## Ti0.5Fe2.5O4 (Fd-3m, spinel, relative to iron metal; A site Fe3+, subspectrum 1, for Fe, 298 K)
Experimental results
isomer shift: 0.31 mm/s

## Fe2.875Cr0.125Al0.5Si0.5 (relative to alpha-Fe; Fe with 4 Fe nearest neighbours (A,C site), for Fe, 298 K)
Experimental results
isomer shift: 0.2 mm/s

## FeGa2O4 (Fd-3m, partly inverse spinel, relative to sodium nitroprusside, Fe2+ on A sites, for Fe)
Experimental results
isomer shift: 1.1 mm/s

## SnO (relative to β-Sn, for Sn, 77 K)
Experimental results
isomer shift: 0 mm/s

## Fe2.875Cr0.125Al0.5Si0.5 (relative to alpha-Fe; Fe with 7 Fe nearest neighbours (disorder component), for Fe, 298 K)
Experimental results
isomer shift: 0.048 mm/s

## TeCl2 (relative to I-125 in Cu source, for Te)
Experimental results
isomer shift: 0.5 mm/s

## Ir (dilute 181Ta impurity in host metal (181W source), relative to Ta metal absorber, for Ta, 298 K)
Experimental results
isomer shift: -1.8 mm/s

## Fe3O4 (Fd-3m, magnetite, relative to room-temperature alpha-Fe; octahedral B site; slightly Co-doped (Co0.01Fe2.99O4), for Fe, 298 K)
Experimental results
isomer shift: 0.66 mm/s